Experimental results

Experiments find that GdFeO3 (powder, orthorhombic perovskite, 1s, lattice oxygen, for O) has a core-level binding energy of 528.8 eV.

Experiment gives Rh (N2,3, for Rh) a core-level binding energy of 48 eV.